In the laboratory, CeCu2Si2 (I4/mmm, ThCr2Si2 type, purer sample, annealed at 1100 C) shows a superconducting temperature of 0.69 K.
According to lab measurements, Nb0.84Sn0.16 (Pm-3n, A15) has a superconducting temperature of 5.6 K.
According to lab measurements, Ba4BiPb2TlO12 (ceramic, Meissner onset, 5 G field) has a superconducting temperature of 10.7 K.
In the laboratory, Tl (hexagonal, zero magnetic field) shows a superconducting temperature of 2.392 K.
In the laboratory, Ta55Rh45 (amorphous) shows a superconducting temperature of 3.19 K.
According to lab measurements, K2RbC60 (Fm-3m, fcc) has a superconducting temperature of 21.5 K.
According to lab measurements, Nb0.66N0.85Ti0.34 (highest reported) has a superconducting temperature of 17.6 K.
According to lab measurements, Bi2Sr2CaCu2O8 (Bi-2212) has a superconducting temperature of 87 K.